Measurements on Ge yield a vacancy formation energy of 192.9 kJ/mol. By experiment, one obtains for Al a vacancy formation energy of 63 kJ/mol. Measurements on Pb yield a vacancy formation energy of 48 kJ/mol. By experiment, one obtains for TiO2 (reduction enthalpy, relative to 1/2 O2 gas; first ionisation energy neglected, for O) a vacancy formation energy of 343 kJ/mol. By experiment, one obtains for TiO2 (powder, singly ionized vacancy, oxygen released as O2 gas, electron to conduction band, for O) a vacancy formation energy of 339 kJ/mol. Measurements on Al (Fm-3m, fcc) yield a vacancy formation energy of 65 kJ/mol. Measurements on FeAl (Pm-3m, B2, approximate value) yield a vacancy formation energy of 95 kJ/mol.